Experiment gives UPt3 (zero field) a superconducting temperature of 0.52 K.
Experiments find that Tl2Ba2Ca0.75Y0.25Cu1.92Co0.08O8 (ceramic, Tl-2212, nominal cations) has a superconducting temperature of 28 K.